Laboratory data

Researchers measured NaF (Fm-3m, polycrystal, NaCl structure, Voigt-Reuss-Hill average of single-crystal constants, 298 K) and found that its Poisson's ratio is 0.236.

When AgBr (Fm-3m, polycrystal, NaCl type, Voigt average from single-crystal elastic constants) is measured, the Poisson's ratio is 0.397.

Researchers measured AgCl (cerargyrite) and found that its Poisson's ratio is 0.41.

When Cu is measured, the Poisson's ratio is 0.333.

Researchers measured InP (F-43m, zincblende, stress along <001>, transverse strain along <010>, from measured elastic constants, along [001], 300 K) and found that its Poisson's ratio is 0.357.

When ZnS (polycrystal, CVD grown, multispectral grade) is measured, the Poisson's ratio is 0.318.

When (ZrO2)0.97(Y2O3)0.03 (ceramic, sintered, 3 mol% Y2O3, 298 K) is measured, the Poisson's ratio is 0.31.

When CaF2 (polycrystal, Hill average computed from single-crystal elastic constants, 195 K) is measured, the Poisson's ratio is 0.282.

Researchers measured Al2O3 (ceramic, 99.8% Al2O3, 0.2% MgO, 96% dense, 293 K) and found that its Poisson's ratio is 0.25.

When Al2TiO5 (ceramic, mean over range, likely microcracked ceramic, 300 to 1260 K) is measured, the Poisson's ratio is 0.3.

When ZrSiO4 (zircon, 298 K) is measured, the Poisson's ratio is 0.25.

When Al (polycrystal, cast, pure) is measured, the Poisson's ratio is 0.36.

Researchers measured Al2O3 (ceramic, dense, fine-grained, approximate) and found that its Poisson's ratio is 0.25.

Researchers measured TaC0.994 (Fm-3m, polycrystal, B1, 298 K) and found that its Poisson's ratio is 0.24.

Researchers measured TaC (polycrystal, 298 K) and found that its Poisson's ratio is 0.27.

When Si (Fd-3m, diamond) is measured, the Poisson's ratio is 0.28.